Measured properties

## Ag (free-carrier contribution only, bound electrons removed)
Measured results
plasma energy: 9.2 eV